Reported measurements

formula, source, cohesive energy [kJ/mol]
Rb, measured, 82.2
"Au (fcc, heat of atomization at 298 K, 298 K)", measured, 345
"Rb (sublimation enthalpy at 298 K, 298 K)", measured, 86
"Ag (sublimation enthalpy to atoms at 298 K, 298 K)", measured, 284.1
Ca (sublimation enthalpy), measured, 178.2
"S (α-rhombic, standard enthalpy of atomization, 298 K)", measured, 277
"Ta (standard enthalpy of vaporization to monatomic gas at 298 K, 298 K)", measured, 782
Na (bcc), measured, 108.8